Measured properties

[measured] La0.6Ba0.4Fe0.1Mn0.9O3 (R-3c, powder, rhombohedral perovskite): unit cell = a = 5.532 Å, c = 13.555 Å
[measured] ScFeZn7O10 (R-3m, (1,7)-type): unit cell = a = 3.263 Å, c = 72.81 Å
[measured] Eu (bcc): unit cell = a = 4.572 Å
[measured] Sb2VO5 (stibivanite, monoclinic): unit cell = a = 17.989 Å, b = 4.792 Å, c = 5.5 Å